Experimental results

Researchers measured ZnS (acceptor, for excess S) and found that its defect level above the valence band is 23 kcal/mol.